Laboratory data

Experiments find that KAsW2O9 (orthorhombic) has a unit cell of a = 4.975 Å, b = 9.178 Å, c = 16.682 Å. Experiment gives Ni5P4 (P63mc, Ni5P4 type, annealed at 550 C, with Ni2P) a unit cell of a = 6.792 Å, c = 10.986 Å. Experiments find that Ce (γ, 296 K) has a unit cell of a = 5.16 Å. Experiments find that MgAl2(PO4)2(OH)2 (lazulite) has a unit cell of b = 7.257 Å. Experiment gives (NH4)2IrCl6 (Fm-3m) a unit cell of a = 9.862 Å. Experiments find that Li4SiO4 has a unit cell of a = 5.298 Å, b = 6.102 Å, c = 5.15 Å. Experiment gives Dy0.33TaO3 (monoclinic perovskite, unique angle gamma 90.8 deg) a unit cell of a = 3.83 Å, b = 3.83 Å, c = 7.75 Å. Experiments find that CrOBr (bulk) has a unit cell of a = 3.863 Å, b = 3.232 Å.